Values from experiment

composition, source, refractive index
"CaSO4 (powder, anhydrite, pigment, direction-averaged)", measured, 1.59
"TiO2 (I41/amd, film, at 546 nm, anatase, reactively evaporated from Ti3O5 at 450 C)", measured, 2.33
"CdSe (at 800 nm, hexagonal, point group 6mm, in the basal plane)", measured, 2.6448
"GeSe4 (amorphous, at 3000 nm)", measured, 2.419
"Na8K3Fe(SO4)6(OH)2(H2O)10 (R-3, at 589 nm, ungemachite, in the basal plane)", measured, 1.502
"LaF3 (at 330 nm, Ce-doped)", measured, 1.63
"Fe2(SeO3)3(H2O)6 (at 589 nm, mandarinoite)", measured, 1.8
"La2O3 (film, at 550 nm, dip-coated film)", measured, 1.78